## Ag (film, 300 K)
Measured results
electron mean free path: 57 nm

## Cu (film, spin-valve back layer, exponential decay length, 298 K)
Measured results
electron mean free path: 19 nm

## Co (film, 293 K)
Measured results
electron mean free path: 10 nm

## Pt (298 K)
Measured results
electron mean free path: 12 nm

## Fe (spin-down electrons)
Measured results
electron mean free path: 2.1 nm

## Cu (approximate)
Measured results
electron mean free path: 60 nm

## Co (spin-up (majority) electrons)
Measured results
electron mean free path: 5.5 nm